Values from experiment

B12As2 (film, icosahedral (rhombohedral), CVD film on 6H-SiC, grown at 1450 C, 298 K) by measurement -> thermal conductivity 27 W/(m K)
C (monolayer, graphene, suspended membrane, laser-heated, in the basal plane) by measurement -> thermal conductivity 630 W/(m K)
HfC (673 K) by measurement -> thermal conductivity 23 W/(m K)
ZrO2 (corrected to zero porosity, 373 K) by measurement -> thermal conductivity 1.95 W/(m K)